composition	thermal conductivity (measured) [W/(m K)]
Si3N4 (ceramic, hot-pressed, 298 K)	30